Reported measurements

Task: give the experimental result for CaSO4(H2O)0.5 (α-hemihydrate, 298.15 K).
Answer: formation enthalpy -1576.6 kJ/mol

Q: What formation enthalpy has been measured for CdCl2?
A: -394 kJ/mol.

Q: What formation enthalpy has been measured for KCl (298 K)?
A: -436.8 kJ/mol.

Task: give the experimental result for Na9Pb4 (298 K).
Answer: formation enthalpy -272 kJ/mol

Task: give the experimental result for FeSO4 (orthorhombic, 298 K).
Answer: formation enthalpy -927.6 kJ/mol

Q: What formation enthalpy has been measured for La2O3 (trigonal)?
A: -1793 kJ/mol.

Task: give the experimental result for Pr2O3 (298 K).
Answer: formation enthalpy -1820 kJ/mol

Task: give the experimental result for MoSi2 (tetragonal).
Answer: formation enthalpy -131.5 kJ/mol

Task: give the experimental result for Tl6SI4 (298 K).
Answer: formation enthalpy -595.1 kJ/mol

Q: What formation enthalpy has been measured for AgCl (chlorargyrite, 298.15 K)?
A: -127.07 kJ/mol.

Task: give the experimental result for WC (P-6m2, hexagonal Bh (WC type), 298 K).
Answer: formation enthalpy -40.2 kJ/mol

Q: What formation enthalpy has been measured for FeCl2 (298 K)?
A: -342 kJ/mol.

Task: give the experimental result for ZrCl4 (polycrystal, 298.15 K).
Answer: formation enthalpy -980.52 kJ/mol